Values from experiment

compound, source, shear modulus [GPa]
"B4C (rhombohedral, 298 K)", experimental, 186.5
"Al2O3 (ceramic, density 3.9 g/cm3)", experimental, 160
"RbF (Fm-3m, rocksalt)", experimental, 13
Zn, experimental, 34
CsI, experimental, 7.2
Zr, experimental, 34.5
"SrTiO3 (Pm-3m, perovskite, Hill average of single-crystal elastic constants, 298 K)", experimental, 116.78
"Pd (polycrystal, 293 K)", experimental, 44.1
Sn, experimental, 20
"CoO (polycrystal, 298 K)", experimental, 72
TiC (298 K), experimental, 186
Be (isotropic), experimental, 147
"NbC0.97 (ceramic, hot-pressed, extrapolated to zero porosity)", experimental, 211
"Ag (zero-point value, 0 K)", experimental, 31.09
"Ti2AlC (polycrystal, 298 K)", experimental, 119
"Fe (Im-3m, bcc)", experimental, 81